compound, source, quadrupole splitting [mm/s]
"FeS2 (powder, pyrite, in airborne particles, for Fe, 298 K)", experimental, 0.61
"Ti0.93Fe0.07O2 (P42/mnm, powder, rutile, Fe3+ doublet, mechanically alloyed TiO2 + Fe2O3, for Fe, 298 K)", experimental, 0.69
"FeCl2(H2O)4 (for Fe, 298 K)", experimental, 2.98
"LaSr3Fe3O10 (I4/mmm, Ruddlesden-Popper n=3, Fe3+ doublet, oxygen-deficient sites, for Fe)", experimental, 0.64